Task: give the experimental result for CdS.
Answer: electron affinity 4.6 eV

Q: What electron affinity has been measured for Ga2O3 (β, approximate, unintentionally doped)?
A: 4 eV.

Task: give the experimental result for Cs3Sb (effective value, derived using the 1.6 eV optical gap).
Answer: electron affinity 0.45 eV

Task: give the experimental result for GaSb (vacuum-cleaved surface).
Answer: electron affinity 4.1 eV

Task: give the experimental result for ZnSe (F-43m, zincblende).
Answer: electron affinity 4.1 eV

Q: What electron affinity has been measured for SnO2?
A: 4.3 eV.

Task: give the experimental result for TiO2 (film).
Answer: electron affinity 4.3 eV

Task: give the experimental result for KI.
Answer: electron affinity 1.1 eV

Task: give the experimental result for Si.
Answer: electron affinity 4 eV

Q: What electron affinity has been measured for SnO2 (film, 7.5% Mg-doped, spin-coated)?
A: 4.9 eV.

Q: What electron affinity has been measured for Xe (solid)?
A: 0.39 eV.

Q: What electron affinity has been measured for GaAs?
A: 4.1 eV.

Q: What electron affinity has been measured for Se (hexagonal)?
A: 4.7 eV.

Q: What electron affinity has been measured for Cs3Sb (film, photocathode on glass)?
A: 0.45 eV.

Q: What electron affinity has been measured for CeO2 (from conduction band minimum versus vacuum)?
A: 4 eV.

Q: What electron affinity has been measured for Ge (300 K)?
A: 4 eV.

Q: What electron affinity has been measured for C (graphite, approximate value)?
A: 4.6 eV.

Task: give the experimental result for Si (Fd-3m, diamond, 300 K).
Answer: electron affinity 4.2 eV

Task: give the experimental result for InAs.
Answer: electron affinity 4.5 eV

Task: give the experimental result for Cs3Sb (film, 298 K).
Answer: electron affinity 0.45 eV

Q: What electron affinity has been measured for SiO2 (amorphous, film, thermally grown on Si)?
A: 0.9 eV.

Task: give the experimental result for GaSb (approximate value).
Answer: electron affinity 4.1 eV

Task: give the experimental result for InAs ((110) face).
Answer: electron affinity 4.9 eV

Q: What electron affinity has been measured for SiO2 (amorphous, 298 K)?
A: 1 eV.

Q: What electron affinity has been measured for C (Fd-3m, (111) face, diamond, argon-plasma-exposed surface, natural type IIb)?
A: 1 eV.

Q: What electron affinity has been measured for CdS (P63mc, wurtzite)?
A: 4.8 eV.

Q: What electron affinity has been measured for Ar (solid, near triple point)?
A: -0.3 eV.

Q: What electron affinity has been measured for BaSnO3?
A: 3.9 eV.

Task: give the experimental result for PdSe2 (10.5 nm thick nanosheet).
Answer: electron affinity 4.3 eV

Task: give the experimental result for SiC (4H).
Answer: electron affinity 3.2 eV

Task: give the experimental result for Ar (solid).
Answer: electron affinity -0.4 eV

Q: What electron affinity has been measured for ZnS?
A: 3.3 eV.